Values from experiment

Experiments find that CsPbBi3Se6 (α, orthorhombic) has a band gap of 0.55 eV. Experiments find that SiC (F-43m, 3C, indirect, exciton gap) has a band gap of 2.42 eV. Experiments find that Sm2Pb4Se7 (cubic) has a band gap of 1.16 eV. Experiments find that Cu1.69S has a band gap of 1.2 eV. Experiments find that InSb (context is detectors cooled to about 80 K) has a band gap of 0.22 eV. Experiments find that C (Fd-3m, diamond, approximate value, 298 K) has a band gap of 5.5 eV. Experiment gives CdS (300 K) a band gap of 2.43 eV. Experiments find that Ga2.5As1.5Se1.5 (F-43m, sphalerite, conductivity and Hall vs temperature) has a band gap of 1.6 eV. Experiment gives InSb (extrapolated to 0 K, Varshni fit, 0 K) a band gap of 0.23 eV. Experiments find that InP (F-43m, zincblende, low temperature) has a band gap of 1.42 eV. Experiments find that SiC (P63mc, 2H (wurtzite), indirect, polarisation average, 298 K) has a band gap of 3.3 eV. Experiments find that YbB66 (thermal gap from thermoelectric power, thermoelectric power vs temperature) has a band gap of 1.1 eV.